Measurements on Mg (heat of atomization at 25 C, 298 K) yield a cohesive energy of 146 kJ/mol.

Measurements on Pd (enthalpy of atomisation at 298.15 K, 298 K) yield a cohesive energy of 373 kJ/mol.

Measurements on CaCl2 (enthalpy of atomisation at 298 K, 298.15 K) yield a cohesive energy of 1220 kJ/mol.

Measurements on Rb (atomisation enthalpy at 298.15 K, 298 K) yield a cohesive energy of 81 kJ/mol.

Measurements on Li (enthalpy of atomization at 298 K, from standard state, 298 K) yield a cohesive energy of 162 kJ/mol.

By experiment, one obtains for Au (enthalpy of atomisation at 298 K, 298 K) a cohesive energy of 344 kJ/mol.

Measurements on Ba (enthalpy of atomization at 298 K, from standard state, 298 K) yield a cohesive energy of 178 kJ/mol.

Measurements on Lu (hexagonal, heat of sublimation, 298 K) yield a cohesive energy of 428 kJ/mol.

By experiment, one obtains for Fe (standard atomisation enthalpy at 298 K, 298.15 K) a cohesive energy of 404 kJ/mol.

Measurements on Ir (enthalpy of atomisation at 298 K, 298 K) yield a cohesive energy of 670 kJ/mol.

Measurements on ZnSO4 (standard enthalpy of atomisation at 298 K, 298 K) yield a cohesive energy of 2390 kJ/mol.

By experiment, one obtains for Mn (sublimation enthalpy at 298 K, 298 K) a cohesive energy of 281 kJ/mol.

By experiment, one obtains for Nd (standard enthalpy of atomization) a cohesive energy of 328 kJ/mol.

By experiment, one obtains for Ti (atomization enthalpy at 298 K, not 0 K, 298 K) a cohesive energy of 473 kJ/mol.

By experiment, one obtains for Sr (sublimation enthalpy at 298.15 K, 298 K) a cohesive energy of 164 kJ/mol.

By experiment, one obtains for Pa (0 K) a cohesive energy of 606 kJ/mol.

By experiment, one obtains for Ir (fcc, standard enthalpy of atomization at 298 K, 298 K) a cohesive energy of 665 kJ/mol.

Measurements on C (heat of atomization) yield a cohesive energy of 717 kJ/mol.

Measurements on Ho (enthalpy of formation of gaseous atoms at 298 K, 298 K) yield a cohesive energy of 301 kJ/mol.

By experiment, one obtains for Tc (enthalpy of atomisation at 298 K, 298 K) a cohesive energy of 678 kJ/mol.

By experiment, one obtains for Pr (sublimation enthalpy) a cohesive energy of 355 kJ/mol.

Measurements on Tc (atomisation enthalpy at 25 C, 298 K) yield a cohesive energy of 678 kJ/mol.

Measurements on P (atomisation enthalpy at 298 K, 298 K) yield a cohesive energy of 315 kJ/mol.

Measurements on Ce (sublimation enthalpy to monatomic gas at 298 K, 298 K) yield a cohesive energy of 423 kJ/mol.